Experimental results

composition	cohesive energy (lab-measured) [kJ/mol]
Ra (atomisation enthalpy at 298 K, 298 K)	159
Rh (atomisation enthalpy at 298.15 K, 298.15 K)	556
C (graphite, standard enthalpy of atomization)	716.7
Zn (enthalpy of atomisation at 298.15 K, 298.15 K)	130.73
PbS (atomisation enthalpy at 298 K, 298.15 K)	574.2
Na (standard enthalpy of sublimation)	108.3
Nb (Im-3m, bcc, sublimation enthalpy, 298 K)	726.2
Na (atomisation enthalpy at 298 K from standard-state element, 298 K)	107.5
P (standard enthalpy of atomization at 298 K, 298 K)	314.6
Ho (enthalpy of atomization at 298 K, 298 K)	300.8
Np (standard enthalpy of atomization)	465
Cs (standard enthalpy of atomization, not 0 K)	78.2